Experimental results

Zn3(PO4)2(H2O)4 (Pnma, at 589 nm, hopeite, middle principal value) was studied experimentally, and its refractive index equals 1.596. NH4NO3 (at 589 nm, tetragonal, least principal value) was studied experimentally, and its refractive index equals 1.509. As measured, Cs4Th(NCS)8(H2O)2 (P21/c, at 589 nm, monoclinic, greatest principal value) is found to have a refractive index of 1.754. As measured, MnO(OH) (at 671 nm, manganite, lithium line, least principal value) is found to have a refractive index of 2.25. As measured, AgGaS2 (at 488 nm, along c) is found to have a refractive index of 2.722. As measured, ZnS (at 633 nm, uniaxial crystal, in the basal plane) is found to have a refractive index of 2.352. SiO2 (at 99206 nm, quartz, along c, 298 K) was studied experimentally, and its refractive index equals 2.1762. As measured, Zn2SiO4 (R-3, at 589 nm, willemite, least principal value) is found to have a refractive index of 1.69. Ni (at 10600 nm) was studied experimentally, and its refractive index equals 9.08. Ca1.98Al1.93Mn1.11Si2.98O12(OH) (at 589 nm, epidote, synthetic, greatest principal value) was studied experimentally, and its refractive index equals 1.799. Mg4.57Mn2.29Zn1.14(SO4)(OH)14(H2O)4 (at 589 nm, mooreite, least principal value) was studied experimentally, and its refractive index equals 1.533. As measured, HgS (P3121, at 598.5 nm, cinnabar, along c) is found to have a refractive index of 3.256. As measured, Cr (at 632.8 nm, bulk) is found to have a refractive index of 3.4. As measured, Ca0.66Fe1.34Si2O6 (at 589 nm, clinopyroxene, middle principal value) is found to have a refractive index of 1.753. BeSO4(H2O)4 (at 656 nm, along c) was studied experimentally, and its refractive index equals 1.4374. As measured, Al2(SO4)3(H2O)16 (at 589 nm, alunogen, varies with water content, middle principal value) is found to have a refractive index of 1.478. As measured, KCl (Fm-3m, at 1600 nm, sylvite, relative to air, 293 K) is found to have a refractive index of 1.4762. As measured, ZnCO3 (R-3c, at 431 nm, smithsonite, natural, about 1 wt% Fe, Mg, Ca oxides, along c) is found to have a refractive index of 1.633. Na2CO3 (at 589 nm, natrite, greatest principal value) was studied experimentally, and its refractive index equals 1.543. As measured, Sr2SiO4 (at 486.1 nm, least principal value) is found to have a refractive index of 1.74. As measured, SmCl3(H2O)6 (at 589.3 nm, monoclinic, least principal value) is found to have a refractive index of 1.564. As measured, SrTiO3 (at 589 nm, tausonite) is found to have a refractive index of 2.41. As measured, CaCO3 (R-3c, at 670.8 nm, calcite, Li alpha line, in the basal plane) is found to have a refractive index of 1.6539. Au (at 8000 nm) was studied experimentally, and its refractive index equals 7.78. As measured, MnSiO3 (at 589 nm, rhodonite, natural mineral, may contain Ca, least principal value) is found to have a refractive index of 1.726. As measured, Na8Sn5O2S12(H2O)32 (at 589 nm, average index) is found to have a refractive index of 1.79. As measured, Ni2Si (film, at 344.4 nm, polycrystalline film) is found to have a refractive index of 1.733. As measured, CaTiSiO5 (at 589 nm, titanite, mean of principal indices) is found to have a refractive index of 1.93. As measured, ZrO2 (P21/c, at 589 nm, baddeleyite, least principal value) is found to have a refractive index of 2.136. As measured, GeS (amorphous, zero-frequency limit, electronic part only, 298 K) is found to have a refractive index of 2.3. As measured, BaSiO3 (at 589 nm, orthorhombic, greatest principal value) is found to have a refractive index of 1.678. As measured, FeO(OH) (at 589 nm, γ, lepidocrocite, biaxial crystal) is found to have a refractive index of 2.2.